Reported measurements

C (Fd-3m, diamond, CVD crystal, residual stress about -0.05 GPa, 298 K) | lab-measured | zone-centre TO phonon 1332.4 cm⁻¹
BaF2 | lab-measured | zone-centre TO phonon 188 cm⁻¹
GaN (P63mc, film, wurtzite, A1, 1 um layer on sapphire, 298 K) | lab-measured | zone-centre TO phonon 534 cm⁻¹
Si (film, microcrystalline film, hot-wire CVD) | lab-measured | zone-centre TO phonon 520 cm⁻¹
NaCl (Fm-3m, NaCl type) | lab-measured | zone-centre TO phonon 162 cm⁻¹
CdS (E1, in the basal plane) | lab-measured | zone-centre TO phonon 239.6 cm⁻¹
ZnO (P63mc, wurtzite) | lab-measured | zone-centre TO phonon 413 cm⁻¹
NaCl (film, frequency of maximum absorption) | lab-measured | zone-centre TO phonon 163.8 cm⁻¹